Measurements on LiNbO3 (at 500 nm, r33) yield a Pockels coefficient of 30.8 pm/V.
Measurements on KNbO3 (at 632.8 nm, r333, clamped) yield a Pockels coefficient of 34.4 pm/V.
Measurements on BaTiO3 (tetragonal, effective rc = r33-(n1/n3)^3 r13, clamped) yield a Pockels coefficient of 19 pm/V.
By experiment, one obtains for GaP (at 633 nm, r41, clamped (high frequency)) a Pockels coefficient of -0.97 pm/V.
Measurements on RbTiOPO4 (at 1064 nm, r13, unclamped) yield a Pockels coefficient of 9.7 pm/V.
Measurements on KH2PO4 (at 633 nm, tetragonal, r41) yield a Pockels coefficient of 8.6 pm/V.
Measurements on K0.455Na0.455Li0.09Nb0.91Bi0.09O3 (ceramic, effective linear coefficient r_c, poled, hot-pressed, 298 K) yield a Pockels coefficient of 198 pm/V.
By experiment, one obtains for LiTaO3 (at 633 nm, r33, low frequency, unclamped) a Pockels coefficient of 30.5 pm/V.
By experiment, one obtains for ZnTe (at 3410 nm, cubic, r41) a Pockels coefficient of 4.2 pm/V.
By experiment, one obtains for InP (F-43m, at 1500 nm, zincblende, r41, unclamped) a Pockels coefficient of -1.63 pm/V.
By experiment, one obtains for ZnTe (r41 = r52 = r63) a Pockels coefficient of 3.9 pm/V.
Measurements on SiO2 (at 633 nm, α-quartz, r11, unclamped) yield a Pockels coefficient of -0.5 pm/V.
By experiment, one obtains for Ag3AsS3 (at 632.8 nm, proustite, r22, clamped) a Pockels coefficient of 1.07 pm/V.
By experiment, one obtains for LiTaO3 (point group 3m, r51, unclamped) a Pockels coefficient of 20 pm/V.
Measurements on KH2PO4 (r63) yield a Pockels coefficient of 11 pm/V.
By experiment, one obtains for Bi4Ge3O12 (r41) a Pockels coefficient of 1.03 pm/V.